Laboratory data

formula & method & refractive index \\
\hline
Au (at 1550 nm) & experiment & 0.176 \\
BaTiO3 (in the basal plane) & experiment & 2.437 \\